Measured properties

- Ag3SBr (ceramic, ionic part of conductivity, for Ag, 373 to 523 K): activation energy of ionic conduction (measured) 0.24 eV
- Zr0.89Mg0.11O1.89 (below 1200 °C, for O): activation energy of ionic conduction (measured) 0.91 eV